Reported measurements

In1.98Sn0.02O3 (film, 2.7e+20 carriers per cm³, epitaxial, Sn-doped n-type, Hall) by measurement -> electron mobility 58.4 cm²/(V s)
CdSe (P63mc, wurtzite) by measurement -> electron mobility 660 cm²/(V s)
Si (Fd-3m, diamond, 298 K) by measurement -> electron mobility 1400 cm²/(V s)
Ge (n-type, 0.0368 ohm cm, Hall factor 3pi/8, Hall, 298 K) by measurement -> electron mobility 1200 cm²/(V s)
GaAs0.975Sb0.025 (film, vapour-grown epitaxial film, 77 K) by measurement -> electron mobility 5550 cm²/(V s)
HgS (natural crystal, maximum value, in the basal plane, 77 K) by measurement -> electron mobility 49 cm²/(V s)
Bi2Se3 (R-3m, tetradymite, 298 K) by measurement -> electron mobility 600 cm²/(V s)
InAs (film, 1e+16 carriers per cm³, n-type, undoped LPE layer on (111) As face, 298 K) by measurement -> electron mobility 32000 cm²/(V s)
InAs (film, highest value among films grown by three-temperature method, carriers 1e17 to 2e18 cm-3, Hall, 300 K) by measurement -> electron mobility 8000 cm²/(V s)
C24Cs (average carrier mobility, donor graphite intercalation compound, in the basal plane, 77 K) by measurement -> electron mobility 1300 cm²/(V s)
Al0.24Ga0.76As (film, not intentionally doped, n(300 K) = 1.4e16 cm-3, MOVPE with H2 carrier gas, Hall, 77 K) by measurement -> electron mobility 3830 cm²/(V s)
HgI2 (in the basal plane, drift, 298 K) by measurement -> electron mobility 65 cm²/(V s)
InSb (1.2e+14 carriers per cm³, n-type, 77 K) by measurement -> electron mobility 350000 cm²/(V s)
NbO2 (low-temperature phase (distorted rutile), in the basal plane, Hall, 300 K) by measurement -> electron mobility 0.4 cm²/(V s)
Ge (cubic, 300 K) by measurement -> electron mobility 4000 cm²/(V s)
AlAs0.16Sb0.84 (film, 6.9e+18 carriers per cm³, n-type, Te-doped, MBE, Hall, 300 K) by measurement -> electron mobility 9 cm²/(V s)
C (Fd-3m, diamond, 298 K) by measurement -> electron mobility 2100 cm²/(V s)
SnO2 (film, 3.6e+19 carriers per cm³, oxygen-deficient SnOx, undoped, spray-deposited) by measurement -> electron mobility 6.4 cm²/(V s)
GaN (film, 4e+16 carriers per cm³, n-type, on bulk GaN substrate, dislocation density about 2e6 cm-2) by measurement -> electron mobility 1265 cm²/(V s)
GaAs (approximate, 300 K) by measurement -> electron mobility 8500 cm²/(V s)
ZnSe (film, MOVPE-grown at 350 °C, 298 K) by measurement -> electron mobility 500 cm²/(V s)
SiC (film, 6H, n-type LPE layer, maximum value observed, Hall, 300 K) by measurement -> electron mobility 252 cm²/(V s)
VC0.7 (Hall, 298 K) by measurement -> electron mobility 0.99 cm²/(V s)
Si (Fd-3m, diamond, lattice (intrinsic) mobility, 300 K) by measurement -> electron mobility 1350 cm²/(V s)